Values from experiment

Am (hcp, 298 K) was studied experimentally, and its resistivity equals 66.7 μΩ cm.

As measured, Ta3Ge is found to have a resistivity of 331.3 μΩ cm.

As measured, In (I4/mmm, A6 (tetragonal), 273 K) is found to have a resistivity of 8.19 μΩ cm.

Ho (ideal, residual resistivity subtracted, 295 K) was studied experimentally, and its resistivity equals 77.7 μΩ cm.

As measured, Zr55Be35Nb10 (amorphous) is found to have a resistivity of 234 μΩ cm.

As measured, TaGe0.5Si1.5 (298 K) is found to have a resistivity of 73 μΩ cm.

As measured, U (γ, 1100 K) is found to have a resistivity of 54 μΩ cm.

As measured, VSi2 (bulk material, depends strongly on preparation) is found to have a resistivity of 66.5 μΩ cm.

Fe0.942Si0.058 (polycrystal, textured sheet) was studied experimentally, and its resistivity equals 47 μΩ cm.

As measured, K (Im-3m, bcc, 293.15 K) is found to have a resistivity of 7.2 μΩ cm.

Ag (conductivity) was studied experimentally, and its resistivity equals 1.47 μΩ cm.

Cs (Im-3m, bcc, 295 K) was studied experimentally, and its resistivity equals 20.8 μΩ cm.

CuRh2S4 (Fd-3m, spinel, 300 K) was studied experimentally, and its resistivity equals 5000 μΩ cm.

Pb (293.2 K) was studied experimentally, and its resistivity equals 21.4 μΩ cm.

As measured, Cd (ideal, residual resistivity subtracted, 80 K) is found to have a resistivity of 1.7 μΩ cm.

As measured, TiN0.87 (300 K) is found to have a resistivity of 70 μΩ cm.